Experimental results

Experiments find that K0.5Na0.5Mn0.005Nb0.995O3 (at 1 kHz) has a static permittivity of 330. Experiments find that Ba4La3.92Sm4.6667Bi0.7467Ti18O54 (ceramic, microwave frequency) has a static permittivity of 95. Experiment gives HfO2 (film, approximate, MBD film on Ge(001), low frequency (20 Hz)) a static permittivity of 25. Experiment gives Nd2BaCuO5 (P4/mbm, ceramic, microwave frequency) a static permittivity of 17.6. Experiment gives Ba3La2Ti2Ta2O15 (ceramic, at microwave frequencies) a static permittivity of 45.1. Experiments find that (PbFe0.5Nb0.5O3)0.53(PbFe0.6667W0.3333O3)0.30(PbMg0.3333Nb0.6667O3)0.17 (ceramic, perovskite, with 0.2 wt% Mn oxide, 298 K) has a static permittivity of 16740. Experiments find that Li0.5Pr0.5TiO3 (ceramic, microwave frequency) has a static permittivity of 92. Experiment gives LiTaO3 (at 10 kHz, sample with Curie point 618 C, 523 K) a static permittivity of 70. Experiment gives MgO (77 K) a static permittivity of 10. Experiment gives AlN (film, clamped, along c) a static permittivity of 8.5. Experiment gives CsBr (Pm-3m, B2, at 0.97 MHz) a static permittivity of 6.5. Experiment gives Sr(Al0.5Ta0.5)O3 (ceramic, perovskite, microwave frequency) a static permittivity of 12. Experiments find that Be3Al2Si6O18 (beryl, at about 100 Hz) has a static permittivity of 6.31. Experiment gives LiTaO3 (constant stress, in the basal plane) a static permittivity of 53. Experiment gives CdSe (P63mc, wurtzite) a static permittivity of 9.73. Experiment gives KI (at 94 GHz, 298 K) a static permittivity of 5. Experiment gives Al2O3 (film, typical thin-film capacitor dielectric, 400 A thick) a static permittivity of 9. Experiments find that BaTiO3 (tetragonal perovskite, approximate, along c, 298 K) has a static permittivity of 200. Experiments find that LiTaO3 (approximate typical value) has a static permittivity of 46. Experiments find that CdS has a static permittivity of 8.3. Experiment gives KB5O8(H2O)4 (orthorhombic, eps11, clamped, along a) a static permittivity of 5.5. Experiments find that PbTiO3 (film, sputtered 2.1 um film, unbiased) has a static permittivity of 200. Experiment gives RbH2AsO4 (tetragonal, along c) a static permittivity of 28.5. Experiment gives BeO a static permittivity of 7. Experiments find that Nd2Ti2O7 (film, pseudo-pyrochlore) has a static permittivity of 45. Experiment gives BaTiO3 (at 100 kHz, along c, 298 K) a static permittivity of 180. Experiments find that Bi4Ti2.93(Zn0.3333Nb0.6667)0.07O12 (ceramic, at 1 MHz, 298 K) has a static permittivity of 150. Experiment gives Zn1.4Ti0.2Zr0.2Fe1.2O4 (α) a static permittivity of 39. Experiment gives LiNbO3 (unclamped (constant stress), in the basal plane, 298 K) a static permittivity of 78. Experiment gives LiNbO3 (trigonal 3m, in the basal plane, 298 K) a static permittivity of 85. Experiments find that Ba0.9Sr0.1TiO3 (ceramic, tetragonal, at 1 kHz, grain size 0.44 um, loss tangent 0.66, 298 K) has a static permittivity of 1387. Experiment gives SnO2 (along c) a static permittivity of 9.